Reported measurements

| composition | superconducting temperature [K], lab-measured |
|---|---|
| La1.85Sr0.15CuO4 (onset, nominal oxygen content) | 37 |
| Tl2Ba2CuO6 (nominal composition) | 90 |
| HgBa2CaCu2O6 (P4/mmm, Hg-1212, optimal oxygen content, excess oxygen delta omitted from formula) | 126 |
| La (hexagonal) | 4.8 |
| YbC6 (P63/mmc) | 6.5 |
| Li2Pd3B0.95Al0.05 (P4332, polycrystal, zero magnetic field) | 7.3 |
| Zn (P63/mmc, hcp) | 0.82 |
| Ru0.75Rh0.25As | 1.8 |
| Ca2Al3Si4 (Cmc21) | 6.4 |
| B4Rh4Tm (P42/nmc, tP18 (B4CeCo4 type)) | 9.8 |
| Cu40Zr60 (amorphous, metallic glass) | 1.75 |
| Pd7P3 (rhombohedral, high-temperature) | 1 |
| V3Si (Pm-3n, A15, nonirradiated, rounded value) | 17 |
| CaAlSi (6-fold stacked AlB2-like superstructure) | 8 |
| Ir0.265O0.035Ti0.65 (Fd-3m, E9_3) | 2.3 |
| Ag4Sn | 0.1 |